Measured properties

W (along [111], 298 K) | experimental | Young's modulus 390 GPa
Si (polycrystal, polysilicon, uncertainty 10 GPa, 298 K) | experimental | Young's modulus 170 GPa
Ni (473 K) | experimental | Young's modulus 207 GPa
LaMgAl11O19 (P63/mmc, magnetoplumbite) | experimental | Young's modulus 304 GPa
Al (polycrystal, 873 K) | experimental | Young's modulus 49 GPa
Ti (P63/mmc, α, hcp, annealed) | experimental | Young's modulus 116 GPa
Hf (commercially pure, 0.2-3% Zr, 293 K) | experimental | Young's modulus 141 GPa
SiO2 (amorphous, film, derived from measured sound velocities and density) | experimental | Young's modulus 72 GPa
La2Zr2O7 (Fd-3m, ceramic, pyrochlore, fully dense value, 298 K) | experimental | Young's modulus 239 GPa
Si3N4 (ceramic) | experimental | Young's modulus 305 GPa
C (Fd-3m, diamond, from measured elastic constants, along [100]) | experimental | Young's modulus 1050 GPa
KF (Fm-3m, polycrystal, NaCl structure, Voigt-Reuss-Hill average of single-crystal constants, 298 K) | experimental | Young's modulus 43 GPa
Pb (Fm-3m, polycrystal, fcc, random crystal orientations) | experimental | Young's modulus 14 GPa
Al13.4Cr13.4Mo13.4Si13.4Ti13.4N33 (film, fcc M2N, deposited at -100 V bias) | experimental | Young's modulus 325 GPa
Al2O3 (fiber, 20 um diameter, 296 K) | experimental | Young's modulus 380 GPa
Al (approximate, listed for aluminium and its alloys) | experimental | Young's modulus 70 GPa
SiC (ceramic, sintered, Kyocera SC-201, 298 K) | experimental | Young's modulus 417 GPa
ZrO2 (ceramic, highly dense) | experimental | Young's modulus 220 GPa
Pt (polycrystal, drawn) | experimental | Young's modulus 167 GPa
B | experimental | Young's modulus 410 GPa
Ge (along [111], 298 K) | experimental | Young's modulus 155 GPa
Mg | experimental | Young's modulus 41 GPa
BeO (ceramic, ceramic of density 2.8 g/cm3) | experimental | Young's modulus 294 GPa
Mo (293 K) | experimental | Young's modulus 315 GPa